Researchers measured Pr (hcp, 293 K) and found that its density is 6.8 g/cm³. Researchers measured SnO2 (P42/mnm, cassiterite, natural mineral, specific gravity) and found that its density is 6.9 g/cm³. When Zn3(AsO4)2(H2O)8 (monoclinic, 298 K) is measured, the density is 3.3 g/cm³. Researchers measured BrCN and found that its density is 2 g/cm³. When Ag2Te (hessite, monoclinic, specific gravity of mineral) is measured, the density is 8.4 g/cm³. Researchers measured Ir (cubic) and found that its density is 22 g/cm³. Researchers measured Co(ReO4)2(H2O)4 and found that its density is 3.9 g/cm³. Researchers measured Pb2SeO4 (monoclinic, directly measured density) and found that its density is 7 g/cm³. Researchers measured AlN (ceramic, >99.6% purity) and found that its density is 3.2 g/cm³. When Gd2SiO5 (doped with 0.5 mol% Ce) is measured, the density is 6.7 g/cm³. Researchers measured Ga6SnTe10 (rhombohedral) and found that its density is 5.7 g/cm³. When Mn5Si3 is measured, the density is 6 g/cm³. When Tm (P63/mmc, hcp, 293 K) is measured, the density is 9.3 g/cm³. When ThGeSe (from X-ray cell) is measured, the density is 8.9 g/cm³. When Mg2TiO4 (Fd-3m, inverse spinel) is measured, the density is 3.5 g/cm³. Researchers measured I (293 K) and found that its density is 4.9 g/cm³.